Laboratory data

| compound | diffusion prefactor D0 [cm²/s], measured |
|---|---|
| SnZn2O4 (for Sn) | 200000 |
| Ti3Al (α2, 25-35 at.% Al, for Ti) | 0.224 |
| SiC (P63mc, 6H, during high-temperature Al ion implantation, low-concentration tail region, above 1500 C, for Al) | 2.84e-08 |
| Nb (Im-3m, bcc, for N) | 0.0072 |
| Sn (for Sn, in the basal plane) | 10.7 |
| Nb (for Cr, 1226 to 1708 K) | 0.3 |
| BeO (for Be, 2033 to 2273 K) | 0.00127 |
| U (Im-3m, γ, bcc, for U) | 0.0018 |
| Al2O3 (for O) | 2900 |
| Mg (for Sb, along c, 781 to 896 K) | 2.6 |
| Cu0.506Pt0.494 (for Cu, 1273 to 1566 K) | 0.027 |
| Co (for C, 1223 to 1323 K) | 0.53 |
| Ge (for Sb) | 1.3 |
| Fe (for H, 1173 to 1623 K) | 0.015 |
| Ti (polycrystal, β, first of two listed Arrhenius terms, for Mo, 1173 to 1873 K) | 0.008 |
| Zr (Im-3m, polycrystal, β, for S, 1428 to 1523 K) | 27.6 |
| Zn (for Hg, along c, 533 to 686 K) | 0.056 |
| Ta (for U, 1873 to 2423 K) | 7.6e-05 |
| Fe (Im-3m, polycrystal, α, for Ag, 1021 to 1161 K) | 1950 |
| Si (low dopant concentration, below 1e18 cm-3, for In) | 0.79 |
| Si (doubly negative-defect term, proportional to (n/ni)^2, for P) | 44.2 |
| ZnTe (slow component, for Li, 673 to 973 K) | 0.029 |
| Cu0.345Zn0.655 (γ, chemical interdiffusion coefficient, for Zn, 698 to 923 K) | 0.0019 |
| Ag (for H) | 0.0028 |